Q: What Grüneisen parameter has been measured for Co?
A: 2.

Task: give the experimental result for NaBr (Fm-3m, rock salt, 298 K).
Answer: Grüneisen parameter 1.7

Q: What Grüneisen parameter has been measured for BaF2 (from thermal expansion, bulk modulus and specific heat)?
A: 1.6.